CdI2 (metastable exciton X2 near 6 eV, above the fundamental edge) was studied experimentally, and its exciton binding energy equals 0.41 eV.

As measured, P (monolayer, black phosphorus, on SiO2/Si, electronic gap minus PL peak, approximate) is found to have an exciton binding energy of 0.3 eV.

NaF was studied experimentally, and its exciton binding energy equals 1.5 eV.

Cu2O (yellow series Rydberg from p levels, not the 1s binding) was studied experimentally, and its exciton binding energy equals 0.0971 eV.

As measured, ZnSe (F-43m, zincblende, A exciton, low temperature) is found to have an exciton binding energy of 0.019 eV.

CuBr was studied experimentally, and its exciton binding energy equals 0.108 eV.

MoS2 (monolayer, A exciton 1s, highest of reported values, varies with sample and method) was studied experimentally, and its exciton binding energy equals 0.44 eV.

Si (Fd-3m, diamond, 1.8 K) was studied experimentally, and its exciton binding energy equals 0.0143 eV.

As measured, SiC (F-43m, 3C, 2 K) is found to have an exciton binding energy of 0.027 eV.

As measured, NaCl (n=1 Frenkel exciton) is found to have an exciton binding energy of 0.8 eV.